Ta2O5 (β (low-temperature)) by measurement -> melting point 1785 °C
Nb (polycrystal, bcc, 99.97 wt% pure, recrystallized) by measurement -> melting point 2467 °C
Au (bonding wire) by measurement -> melting point 1063 °C
NiAs (nickeline) by measurement -> melting point 968 °C
KClO3 by measurement -> melting point 357 °C
LuBr3 (R-3) by measurement -> melting point 1025 °C
NbB2 by measurement -> melting point 2900 °C
Cs2NbCl6 by measurement -> melting point 822 °C
TlBr0.42I0.58 by measurement -> melting point 414 °C
Na2FeCl4 (incongruent) by measurement -> melting point 400 °C
W2C (close-packed hexagonal) by measurement -> melting point 2850 °C
CsI (Pm-3m, CsCl type) by measurement -> melting point 621 °C
Tl by measurement -> melting point 302.5 °C
Zn(NO3)2(H2O) by measurement -> melting point 70.7 °C
ZrCl4 (triple point, vapour pressure above 1 atm) by measurement -> melting point 437 °C
Y2Si2O7 (incongruent) by measurement -> melting point 1775 °C
Cu (99.99% Cu) by measurement -> melting point 1083 °C
Ga2Tb by measurement -> melting point 1380 °C
XeFRuF6 by measurement -> melting point 110 °C
NaHg by measurement -> melting point 212 °C
CdSnAs2 by measurement -> melting point 595 °C
PbO (Pbcm, massicot) by measurement -> melting point 897 °C
Pd2.8S (incongruent (peritectic)) by measurement -> melting point 635 °C
ZrN (melting or dissociation, not distinguished) by measurement -> melting point 2980 °C
PuF4 (C2/c, ZrF4 type, monoclinic) by measurement -> melting point 1037 °C
Y2.97Nd0.03Al5O12 by measurement -> melting point 1970 °C
POBr2Cl by measurement -> melting point 30 °C
KHF2 (β) by measurement -> melting point 239 °C
ThC0.97 (face-centered cubic) by measurement -> melting point 2500 °C
KFeCl3 by measurement -> melting point 399 °C
Mg2Al4Si5O18 (cordierite) by measurement -> melting point 1460 °C
BaSi (incongruent, approximate) by measurement -> melting point 840 °C